Reported measurements

Ge (heavy holes) by measurement -> hole mass 0.35 m_e
GaAs (F-43m, sphalerite, split-off, 300 K) by measurement -> hole mass 0.14 m_e
Ge (averaged effective mass from free-carrier dispersion, error 0.05) by measurement -> hole mass 0.3 m_e
Cu2O (yellow series valence band, from exciton reduced mass, light holes, 4.2 K) by measurement -> hole mass 0.64 m_e
GaN (heavy holes) by measurement -> hole mass 0.8 m_e
PbTe (Fm-3m, 3e+18 carriers per cm³, rock-salt, p-type, lighter mass of anisotropic L-point ellipsoid, low temperature) by measurement -> hole mass 0.036 m_e
ZnSe (F-43m, sphalerite, approximate value) by measurement -> hole mass 0.75 m_e
InP (along [100], light holes) by measurement -> hole mass 0.12 m_e